compound & method & optical gap [eV] \\
\hline
CdO (film, spray pyrolysis, 50 mL solution, Tauc plot) & experiment & 2.0 \\
ZnO (film, 3e+19 carriers per cm³, In-doped 2 wt%, as-deposited) & experiment & 3.35 \\